Experiments find that GdRh (4.2 K) has a saturation moment per atom of 3.3 μB. Experiment gives Ni0.959Zn0.041 a saturation moment per atom of 0.52 μB. Experiment gives Zn0.5Ni0.5Fe2O4 (Fd-3m, spinel, low temperature) a saturation moment per atom of 0.714 μB. Experiment gives EuSe (0 K) a saturation moment per atom of 3.35 μB. Experiment gives CuCr2Se3.4Br0.6 (at 10 kOe, 4 K) a saturation moment per atom of 0.72 μB. Experiments find that CuCr0.3Rh1.7Se4 (Fd-3m, spinel, 4.5 K) has a saturation moment per atom of 0.0814 μB. Experiment gives MnAs (extrapolated to 0 K, 0 K) a saturation moment per atom of 1.7 μB. Experiment gives MnP (Pnma, MnP type, ferromagnetic state; metamagnetic below 50 K) a saturation moment per atom of 0.645 μB. Experiments find that YFe3 (amorphous, film, 4.2 K) has a saturation moment per atom of 0.6 μB. Experiments find that Y2Ni7 has a saturation moment per atom of 0.0257 μB. Experiments find that LiFe5O8 (spinel, 0 K) has a saturation moment per atom of 0.34 μB. Experiment gives RuEu1.6Ce0.4Sr2Cu2O10 (weak ferromagnet, net saturation moment, nominal oxygen content, 5 K) a saturation moment per atom of 0.0229 μB. Experiment gives Pr2Co14BH3.7 (powder, extrapolated to 1/H = 0, 77 K) a saturation moment per atom of 1.11 μB. Experiments find that UPt has a saturation moment per atom of 0.25 μB. Experiment gives Cs2MnNiF6 (12R) a saturation moment per atom of 0.24 μB. Experiments find that Fe0.6Rh0.4 (extrapolated to 0 K) has a saturation moment per atom of 2.26 μB.